Laboratory data

- BaMgF4 (isothermal, 293 K): piezoelectric coefficient e11 (experimental) 0.61 C/m²
- SiO2 (α-quartz): piezoelectric coefficient e11 (experimental) 0.173 C/m²
- AlPO4: piezoelectric coefficient e11 (experimental) -0.223 C/m²